composition, source, Grüneisen parameter
Mg2SiO4 (700 K), experimental, 1.16